{"formula": "U(Pt0.99Pd0.01)3", "source": "experimental", "magnetic order": "antiferromagnetic"}
{"formula": "Bi2Sr2ErCu2O8", "source": "experimental", "magnetic order": "antiferromagnetic"}
{"formula": "VOCl (at low temperatures)", "source": "experimental", "magnetic order": "antiferromagnetic"}
{"formula": "Ni44.4Mn36.2Sn14.9Cu4.5 (polycrystal, martensite, low-temperature martensite; austenite is ferromagnetic)", "source": "experimental", "magnetic order": "ferrimagnetic"}
{"formula": "YbCu3Mn4O12 (Im-3, A-site-ordered perovskite)", "source": "experimental", "magnetic order": "ferrimagnetic"}
{"formula": "Y3Ni13B2", "source": "experimental", "magnetic order": "antiferromagnetic"}
{"formula": "GdBrH0.67", "source": "experimental", "magnetic order": "antiferromagnetic"}
{"formula": "YTiO3 (Pnma, perovskite, weak antiferromagnetic components GxAy)", "source": "experimental", "magnetic order": "ferromagnetic"}
{"formula": "NdNi2Si2 (modulated structure)", "source": "experimental", "magnetic order": "antiferromagnetic"}
{"formula": "Fe0.65Ni0.35 (cubic)", "source": "experimental", "magnetic order": "ferromagnetic"}
{"formula": "SmNiSi2 (Cmcm, CeNiSi2 type)", "source": "experimental", "magnetic order": "antiferromagnetic"}
{"formula": "Fe (Fm-3m, film, fcc, thin film on Cu(001))", "source": "experimental", "magnetic order": "antiferromagnetic"}
{"formula": "Fe2O3 (α, canted, at room temperature, 298 K)", "source": "experimental", "magnetic order": "antiferromagnetic"}
{"formula": "Fe2O3 (hematite (α), spin-canted at room temperature, weak net moment in basal plane)", "source": "experimental", "magnetic order": "antiferromagnetic"}
{"formula": "FeCl2(H2O)2 (C2/m, metamagnet, zero field)", "source": "experimental", "magnetic order": "antiferromagnetic"}
{"formula": "NdMn2Si2 (Mn sublattice, 1.8 K)", "source": "experimental", "magnetic order": "antiferromagnetic"}